Q: What heat of fusion has been measured for Sc?
A: 14 kJ/mol.

Q: What heat of fusion has been measured for CsCl (β)?
A: 20.04 kJ/mol.

Task: give the experimental result for Fe2SiO4.
Answer: heat of fusion 92.048 kJ/mol

Q: What heat of fusion has been measured for CaTiO3 (perovskite)?
A: 56.65 kJ/mol.

Task: give the experimental result for Zr.
Answer: heat of fusion 20.9 kJ/mol

Q: What heat of fusion has been measured for KClO3?
A: 21 kJ/mol.

Q: What heat of fusion has been measured for SeO2 (average of three determinations, uncertainty 5 kJ/mol)?
A: 22 kJ/mol.

Task: give the experimental result for CaO.
Answer: heat of fusion 80 kJ/mol

Q: What heat of fusion has been measured for Pb (Fm-3m, fcc)?
A: 5 kJ/mol.

Q: What heat of fusion has been measured for Te?
A: 17.91 kJ/mol.

Task: give the experimental result for KBr (cubic).
Answer: heat of fusion 25.5 kJ/mol

Q: What heat of fusion has been measured for Li2CO3?
A: 44.8 kJ/mol.

Task: give the experimental result for HNO3(H2O) (solid).
Answer: heat of fusion 17.51 kJ/mol

Task: give the experimental result for Pb (Fm-3m, fcc).
Answer: heat of fusion 5.121 kJ/mol

Task: give the experimental result for H2O (ice, at 0 °C).
Answer: heat of fusion 6.0095 kJ/mol

Task: give the experimental result for H2SO4(H2O).
Answer: heat of fusion 19.5 kJ/mol

Task: give the experimental result for AgF.
Answer: heat of fusion 16.7 kJ/mol

Task: give the experimental result for NaCl (Fm-3m, NaCl type).
Answer: heat of fusion 28 kJ/mol

Task: give the experimental result for CsCl (Fm-3m, NaCl type).
Answer: heat of fusion 20.25 kJ/mol

Q: What heat of fusion has been measured for AgI (α)?
A: 9.41 kJ/mol.

Task: give the experimental result for F2 (Pm-3n, β, cubic).
Answer: heat of fusion 0.5104 kJ/mol

Task: give the experimental result for CaSiO3 (pseudowollastonite, approximate value).
Answer: heat of fusion 56 kJ/mol

Q: What heat of fusion has been measured for Ni2Si?
A: 54.3 kJ/mol.

Q: What heat of fusion has been measured for NaOH?
A: 6.611 kJ/mol.

Q: What heat of fusion has been measured for MgCu2?
A: 41.8 kJ/mol.

Q: What heat of fusion has been measured for Sb (R-3m, α-As type)?
A: 19.874 kJ/mol.

Q: What heat of fusion has been measured for K2CrO4?
A: 31.5 kJ/mol.

Task: give the experimental result for Zn.
Answer: heat of fusion 7.23 kJ/mol

Task: give the experimental result for Mg3(PO4)2.
Answer: heat of fusion 121.3 kJ/mol

Task: give the experimental result for TlCl (Pm-3m, CsCl type (B2)).
Answer: heat of fusion 15.56 kJ/mol

Q: What heat of fusion has been measured for PuCl3 (P63/m)?
A: 63.6 kJ/mol.

Task: give the experimental result for MoF6.
Answer: heat of fusion 4.1 kJ/mol